Experimental results

Researchers measured Ce(SO4)2(H2O)4 (orange form, least principal value) and found that its refractive index is 1.654.
When Pb(UO2)4(PO4)2(OH)4(H2O)7 (at 589 nm, renardite, greatest principal value) is measured, the refractive index is 1.739.
When BaB2O4 (at 533 nm, α, in the basal plane) is measured, the refractive index is 1.6776.
Researchers measured Zn2(AsO4)OH (at 589 nm, adamite, natural, reddish, Mapimi, may contain Co, least principal value) and found that its refractive index is 1.712.
Researchers measured Fe2SiO4 (at 589 nm, fayalite, single value for birefringent crystal) and found that its refractive index is 1.88.
When GaAs0.583P0.417 (polycrystal, at 780 nm, Se- or Te-doped, n~1e18 cm-3, 300 K) is measured, the refractive index is 3.43.
When BaSnO3 (Pm-3m, at 1800 nm, cubic perovskite) is measured, the refractive index is 1.92.
When (NH4)AlSi3O8(H2O)0.5 (at 589 nm, buddingtonite, greatest principal value) is measured, the refractive index is 1.534.
When YAlO3 (at 1000 nm, orthorhombic, least principal value, 293 K) is measured, the refractive index is 1.9111.
When BeO (film, at 589 nm) is measured, the refractive index is 1.6.
Researchers measured Ca2FeMn4Zn2Si2O10(OH)8 (C2, at 589 nm, franklinfurnaceite, least principal value) and found that its refractive index is 1.792.
When Cu(UO2)2(SO4)2(OH)2(H2O)6 (at 589 nm, johannite, Joachimsthal specimen, greatest principal value) is measured, the refractive index is 1.614.